Measured properties

Q: What unit cell has been measured for Pb3Fe2Te2O12 (monoclinic)?
A: a = 9.866 Å, b = 15.332 Å, c = 7.172 Å.

Q: What unit cell has been measured for MgIn2O4 (Fd-3m, spinel)?
A: a = 8.81 Å.

Q: What unit cell has been measured for NH4H2PO2 (F5_7 orthorhombic)?
A: a = 3.98 Å, b = 7.57 Å, c = 11.47 Å.

Q: What unit cell has been measured for NiAs0.5Sb0.5 (P63/mmc, NiAs type (B8))?
A: a = 3.76 Å, c = 5.1 Å.

Task: give the experimental result for NbSe2.
Answer: unit cell a = 3.45 Å, c = 12.54 Å

Task: give the experimental result for Na2TiF6 (hexagonal).
Answer: unit cell a = 9.2 Å, c = 5.13 Å

Q: What unit cell has been measured for Rh2O3 (II, orthorhombic Pbna, 298 K)?
A: a = 5.169 Å.

Task: give the experimental result for Ba2SiS4 (orthorhombic).
Answer: unit cell b = 6.782 Å